Task: give the experimental result for GaN (P63mc, wurtzite, for Ga-N, 300 K).
Answer: bond length 1.95 Å

Task: give the experimental result for Ga9Tl3O2S13 (P-6, Ga(2) site, shortest, for Ga-S).
Answer: bond length 2.237 Å

Task: give the experimental result for KNa3Al4Si4O16 (P63, nepheline, mean of T4 tetrahedron, for Al-O).
Answer: bond length 1.734 Å

Task: give the experimental result for LiAlSi2O6 (spodumene, mean of six, M1 site, for Al-O).
Answer: bond length 1.921 Å

Q: What bond length has been measured for ThO2 (Fm-3m, thorianite, mean over 8-fold cation site, all equal, for Th-O)?
A: 2.425 Å.

Task: give the experimental result for AsI3 (for As-I).
Answer: bond length 2.59 Å

Task: give the experimental result for K4Mo4O12(O2)2 (within peroxo ligand, for O-O).
Answer: bond length 1.48 Å

Q: What bond length has been measured for AgI (F-43m, sphalerite, for Ag-I)?
A: 2.808 Å.

Q: What bond length has been measured for Y2O3 (Mn2O3 type, for Y-O)?
A: 2.27 Å.

Q: What bond length has been measured for RuP4 (P-1, triclinic, average of the six M-P bonds, for Ru-P)?
A: 2.367 Å.

Q: What bond length has been measured for Se (grey, for Se-Se)?
A: 2.37 Å.

Task: give the experimental result for Ga2O3 (β, monoclinic, octahedral Ga site, for Ga-O).
Answer: bond length 2 Å

Task: give the experimental result for Si (amorphous, film, hydrogenated a-Si:H, 35-40 at% H, glow discharge at 300 K, for Si-Si).
Answer: bond length 2.375 Å

Task: give the experimental result for K2Mn(SO4)2(H2O)4 (manganese-leonite, water H2O(1), second H, for O-H).
Answer: bond length 0.995 Å

Q: What bond length has been measured for CdSe (F-43m, zincblende, from the lattice constant, for Cd-Se)?
A: 2.62 Å.

Q: What bond length has been measured for CsCl (8-coordinated, for Cs-Cl)?
A: 3.56 Å.